KBr (Fm-3m, NaCl structure) by measurement -> bulk plasmon energy 12.5 eV
SiO2 (amorphous) by measurement -> bulk plasmon energy 23 eV
C (P63/mmc, Bernal graphite, pi plasmon, long wavelength) by measurement -> bulk plasmon energy 7 eV
PbTe by measurement -> bulk plasmon energy 15 eV